Reported measurements

- HgBa2CuO4 (Hg-1201, nominal formula, oxygen content slightly off-stoichiometric (y unspecified)): superconducting temperature (measured) 94 K
- HoBa2Cu3O7 (transition midpoint): superconducting temperature (measured) 92.9 K